Experimental results

Measurements on BP (cubic, 298 K) yield an elastic constant C44 of 160 GPa.
By experiment, one obtains for BaTiO3 (tetragonal, constant electric field) an elastic constant C44 of 55 GPa.
Measurements on NaCl (cubic, 298 K) yield an elastic constant C44 of 13 GPa.
By experiment, one obtains for PbSe (cubic, 77.4 K) an elastic constant C44 of 17 GPa.